In the laboratory, CuNMn3 (cubic) shows a unit cell of a = 3.906 Å.

According to lab measurements, AlP (zincblende) has a unit cell of a = 5.451 Å.

In the laboratory, WB4 (P63/mmc, hexagonal) shows a unit cell of a = 5.202 Å, c = 6.333 Å.

In the laboratory, NiTe0.9 (orthorhombic) shows a unit cell of a = 6.863 Å, b = 3.914 Å, c = 12.36 Å.

In the laboratory, Ga1.16In0.84Se3 (P63mc, wurtzite) shows a unit cell of a = 3.96 Å, c = 6.47 Å.

According to lab measurements, Pr2Si2O7 (G-type) has a unit cell of a = 5.4 Å.

In the laboratory, SmCoO3 (orthorhombic perovskite) shows a unit cell of a = 3.747 Å, b = 3.803 Å, c = 3.728 Å.

According to lab measurements, RbLaNb2O7 has a unit cell of a = 3.9 Å, c = 11.03 Å.

According to lab measurements, Na3BP2 (monoclinic) has a unit cell of a = 6.995 Å, b = 9.279 Å, c = 9.159 Å.

In the laboratory, Zn2(VO)(PO4)2 (I4cm, powder) shows a unit cell of a = 8.923 Å, c = 9.039 Å.

In the laboratory, LaOBr (P4/nmm, PbFCl type) shows a unit cell of c = 7.392 Å.

According to lab measurements, BaFe18O27 (W-type hexagonal ferrite) has a unit cell of a = 5.88 Å, c = 32.84 Å.

According to lab measurements, Mn1.4Mg0.6SiS4 (olivine type) has a unit cell of a = 12.676 Å, b = 7.43 Å, c = 5.927 Å.

In the laboratory, UOS shows a unit cell of a = 3.841 Å, c = 6.694 Å.

According to lab measurements, CuAgSe (Fm-3m, powder, alpha, fcc superionic high-temperature phase, 523 K) has a unit cell of a = 6.112 Å.

According to lab measurements, K2PbCu(NO2)6 has a unit cell of a = 10.6 Å.

In the laboratory, CuInSe2 (F-43m, film, sphalerite, cubic sphalerite subcell, spray pyrolysis) shows a unit cell of a = 5.79 Å.

In the laboratory, YBa2Cu3O6.41 (orthorhombic) shows a unit cell of a = 3.847 Å, b = 3.865 Å, c = 11.763 Å.

According to lab measurements, Pa (body-centered tetragonal) has a unit cell of a = 3.925 Å, c = 3.238 Å.

In the laboratory, FeF2 (P42/mnm, rutile) shows a unit cell of a = 4.697 Å, c = 3.309 Å.

According to lab measurements, PdAl (Pm-3m, CsCl type) has a unit cell of a = 3.05 Å.

According to lab measurements, Ca4Al2(OH)12(SO4)(H2O)6 (R-3, kuzelite) has a unit cell of a = 5.759 Å, c = 26.795 Å.

In the laboratory, Rb3ZrF7 (Fm-3m, cubic) shows a unit cell of a = 9.31 Å.

In the laboratory, Ir (Fm-3m, 303 K) shows a unit cell of a = 3.838 Å.

In the laboratory, Y2Fe14B (tetragonal) shows a unit cell of a = 8.757 Å, c = 12.026 Å.

In the laboratory, Tb0.6Dy0.4Al2 shows a unit cell of a = 7.85 Å.

In the laboratory, PbS (cubic) shows a unit cell of a = 5.929 Å.

According to lab measurements, NiSeO3(H2O)2 (ahlfeldite) has a unit cell of a = 6.441 Å, b = 8.746 Å, c = 7.522 Å.

According to lab measurements, NiPtF6 (R-3, powder, LiSbF6 type) has a unit cell of a = 4.94 Å, c = 13.69 Å.

According to lab measurements, LaNi3 has a unit cell of a = 5.084 Å, c = 25.106 Å.

In the laboratory, InI shows a unit cell of a = 4.763 Å, b = 12.781 Å, c = 4.909 Å.

In the laboratory, MgAs4 (P41212) shows a unit cell of a = 5.385 Å, c = 15.798 Å.